Experiment gives GaAs (film, (001) face, GaAs-AlAs(001) growth sequence, no interlayer, with AlAs, GaAs's edge is higher) a size of the valence band offset of 0.46 eV.
Experiments find that AlAs ((100) face, epitaxial heterostructure, from AlxGa1-xAs/GaAs studies, with GaAs) has a size of the valence band offset of 0.55 eV.
Experiments find that InN (film, In/Ga-polar interface, includes polarization dipole, with GaN, InN's edge is higher) has a size of the valence band offset of 1 eV.
Experiment gives Ge (n-Ge on P-GaAs, with GaAs) a size of the valence band offset of 0.56 eV.
Experiments find that SiO2 (amorphous, with Si) has a size of the valence band offset of 4.4 eV.
Experiment gives ZnSe (film, (001) face, stoichiometric interface, mixed 50% As 50% Se plane, with GaAs) a size of the valence band offset of 0.6 eV.
Experiments find that Al2O3 (film, ALD Al2O3 on PLD film, type I, with (Al0.35Ga0.65)2O3, (Al0.35Ga0.65)2O3's edge is higher) has a size of the valence band offset of 0.28 eV.
Experiments find that Lu2O3 (film, with Si) has a size of the valence band offset of 2.6 eV.